Experimental results

compound	microindentation hardness (experimental) [kgf/mm²]
C (Fd-3m, film, diamond, polycrystalline film by chemical transport reaction)	9500
AsSe9 (amorphous)	65
NbSi2 (CrSi2 type, 100 g load)	1050
NbB (Cmcm, Bf, orthorhombic, 50 g load)	2200